formula, source, optical gap [eV]
"Li0.5Fe2.5O4 (film, spinel, absorption edge, (111) epitaxial film on Al2O3 (0001))", experimental, 2.4
"CdTe (film, cubic, CdCl2 treated, electroplated at 85 C, Tauc plot)", experimental, 1.46
"ZrTe5 (3e+16 carriers per cm³, low-carrier sample A, absorption onset well above the 6 meV band gap, optical conductivity)", experimental, 0.03
"La10S14O (I41/acd, β)", experimental, 2.69
"Zn3In2S6 (E perpendicular to c, absorption, in the basal plane, 300 K)", experimental, 2.8
"LaZnAsO (direct allowed; weak absorption tail below 3 eV, assigned with bulk data and calculations, optical absorption)", experimental, 1.5
"Cu2FeSnS4 (I-42m, film, stannite, approximate value, Fe-deficient film with minor secondary phases, UV-Vis Tauc plot)", experimental, 1.5
"ZnO (P63mc, film, wurtzite, doped with 1 at.% Al, sputtered at 150 C, optical transmittance and reflectance)", experimental, 3.36
"CdO (Fm-3m, film, NaCl type, lowest carrier concentration)", experimental, 2.3
"GaAs (amorphous, film, flash evaporated at 300 K, annealed at 535 K, Tauc-type plot)", experimental, 0.95
"Ag2In2GeS6 (at fixed absorption level 300 cm-1, optical transmission, 300 K)", experimental, 1.96
BaF2 (band gap or two-photon absorption threshold), experimental, 9.0
"Ba0.7Sr0.3TiO3 (film, perovskite, direct allowed, [011]-oriented epitaxial film on MgO, transmission)", experimental, 3.5
"ZnS (film, cubic, direct Tauc plot, in HgSe/ZnS bilayer, optical transmission)", experimental, 3.6
"ZnO (film, direct, annealed at 373 K, Tauc plot)", experimental, 3.2
YNbO4 (luminescence excitation spectrum), experimental, 4.3
"Cu3SnS4 (film, tetragonal, spray pyrolysis film, optical absorption)", experimental, 1.35
"TiO2 (approximate absorption onset, polymorphs not distinguished)", experimental, 3.0
"Ga2O3 (R-3c, α, corundum, indirect fit, transmission)", experimental, 5.1
"Eu2O3 (C2/m, film, B-form, UV absorption edge, 298 K)", experimental, 4.9
"Fe2TiO5 (powder, heat-treated at 1300 °C for 2 h, UV-Vis absorption cut-off)", experimental, 1.77
"GaN (film, approximate)", experimental, 3.5
"BaNbO2N (powder, absorption onset, UV-Vis reflectance, 298 K)", experimental, 1.82
RbCl (approximate one-photon absorption edge), experimental, 7.3
Cu2O (approximate value), experimental, 2.2
"ZnO (film, pyrolyzed at 300 C, annealed at 600 C, Tauc plot)", experimental, 3.29
"SiN1.6H0.53 (amorphous, film, hydrogenated low-rate PECVD film, 17.0 at.% H, Tauc plot, 298 K)", experimental, 5.2
"SiC (F-43m, 3C, 300 K)", experimental, 2.3
"Mg0.16Zn0.84O (P63mc, film, wurtzite, direct, on quartz substrate, transmission, 298 K)", experimental, 3.6
"Al2O3 (film, γ, direct-gap plot, sputtered, VUV thin-film absorption)", experimental, 7.2
"Ta2O5 (film, approximate onset of absorption, spectroscopic ellipsometry)", experimental, 4.2
"AgGaGe5Se12 (at fixed absorption level 300 cm-1, optical transmission, 300 K)", experimental, 2.24